[measured] Al2O3 (polycrystal, commercial continuous fibre, 20 um diameter): density = 3.95 g/cm³
[measured] Ca5(PO4)3(OH): density = 3.156 g/cm³
[measured] Al23O27N5 (Fd-3m, ceramic, γ-AlON, spinel): density = 3.7 g/cm³
[measured] Po (348 K): density = 9.47 g/cm³
[measured] Ag3SbS3 (pyrargyrite, specific gravity, natural mineral, 298 K): density = 5.85 g/cm³
[measured] EuEr2S4 (I-43d, Th3P4 type): density = 6.9 g/cm³
[measured] Al2O3 (α): density = 4 g/cm³
[measured] Mg9Si4O16(OH)2 (clinohumite, X-ray density): density = 3.139 g/cm³
[measured] Gd3Ga5O12 (garnet, synthetic, specific gravity): density = 7.05 g/cm³
[measured] MnCl2 (trigonal): density = 2.98 g/cm³
[measured] SrHo2S4 (Pnma, CaFe2O4 type): density = 5.37 g/cm³
[measured] NaB5O8(H2O)5 (sborgite, specific gravity): density = 1.71 g/cm³
[measured] MnAl2(SO4)4(H2O)22 (apjohnite): density = 1.782 g/cm³
[measured] FeO(OH) (lepidocrocite): density = 4.1 g/cm³
[measured] KSnF3(H2O)0.5 (I4/m, experimental density): density = 3.71 g/cm³
[measured] UAl3 (simple cubic): density = 6.8 g/cm³